## ZrO2 (liquid metal, with Cu)
Measured results
work of adhesion: 0.65 J/m²

## Al2O3 (solid metal, in H2, with Fe, 1273 K)
Measured results
work of adhesion: 0.81 J/m²

## SiC (ceramic, liquid metal, SiC hot-pressed with small B4C addition, with Sn, 1373 K)
Measured results
work of adhesion: 0.064 J/m²

## Al2O3 (polycrystal, solid metal, sintered at 1000 C in air, with Au)
Measured results
work of adhesion: 0.53 J/m²